| formula | resistivity [μΩ cm], experimental |
|---|---|
| Ni3N (300 K) | 152 |
| Fe0.011Ni0.989 (1 wt% Fe, 400 K) | 12.8 |
| Mg (conductivity, 298 K) | 4.44 |
| Bi (compact bulk metal) | 119 |
| Al0.0090Mg0.9910 (350 K) | 7.2 |
| Fe94Si6 (approximate value, electrical steel sheet) | 50 |
| CrB2 (293 K) | 84 |
| Ti45Nb40Si15 (amorphous) | 170 |
| VC (fcc) | 60 |
| Sb (given as conductivity, 298 K) | 39.1 |
| W (273 K) | 4.84 |
| Sb (along c) | 36 |
| Al (298 K) | 2.64 |
| Pu (I4/mmm, delta prime, body-centered tetragonal, high-temperature phase, not at room temperature) | 105 |
| Al (bulk) | 2.73 |
| YBa2Cu3O7 (film, at 87 GHz; oxygen content 7-δ, δ not stated; unirradiated epitaxial film, in the basal plane, 300 K) | 220 |
| CeSb (298 K) | 177 |
| Cr23C6 (cubic) | 127 |
| Bi2Sr2CaCu2O8 (10 mbar O2, in the basal plane, 250 K) | 260 |
| Cu0.925Au0.075 (alloy, composition converted from wt%, 300 K) | 5.32 |
| TiC (face centered cubic, 1073 K) | 110 |
| Zr (polycrystal, 500 K) | 76.5 |
| MoSi2 (film) | 40 |
| Mo3Al (293 K) | 45.9 |
| Nd (273 K) | 58 |
| Co (printed as electrical conductivity, 293 K) | 5.62 |
| Cr2B5 (293 K) | 73 |
| VN (cubic) | 86 |
| Hf (minimum, above allotropic transition, 1900 K) | 162 |
| Pt0.826Rh0.174 (293 K) | 19.2 |
| Na (ideal, residual resistivity subtracted, 150 K) | 1.994 |
| Mo (bulk value) | 5.2 |